Measured properties

| formula | cohesive energy [kJ/mol], measured |
|---|---|
| Lu (enthalpy of atomisation at 298.15 K, 298.15 K) | 428 |
| As (α, standard enthalpy of atomization, not 0 K) | 302 |
| W (standard enthalpy of atomisation) | 850 |
| U (standard atomisation enthalpy at 298 K, 298.15 K) | 523 |
| Sc (heat of atomization) | 375 |
| Ar (Fm-3m, fcc, extrapolated to 0 K and zero pressure, 0 K) | 7.7 |
| Ti (atomisation enthalpy at 298.15 K, 298.15 K) | 470 |
| Ba (standard enthalpy of atomisation) | 180 |
| Ti (atomisation enthalpy at 298 K, 298 K) | 470 |
| Nb (standard enthalpy of atomization) | 721 |
| Nb (atomization enthalpy at 298 K, not 0 K, 298 K) | 733 |
| H3PO4 (enthalpy of atomisation at 298.15 K, 298.15 K) | 3240 |
| Au (enthalpy of atomization at 25 C, 298 K) | 343 |
| Pt (atomisation enthalpy) | 565 |
| Tc (enthalpy of atomisation, 298 K) | 649 |
| C (Fd-3m, diamond, enthalpy of atomization at 25 C, 298 K) | 713 |
| Cr (bcc, atomization enthalpy at 298.15 K, not 0 K, 298.15 K) | 397 |
| Bi (enthalpy of formation of monatomic gas at 298 K, 298 K) | 209 |
| SiC (β, 0 K) | 1230 |
| Al (0 K) | 324 |
| Zn | 131 |
| Y | 422 |
| Ca (standard enthalpy of atomization) | 178 |
| K (energy of vaporisation to atoms, 0 K) | 91 |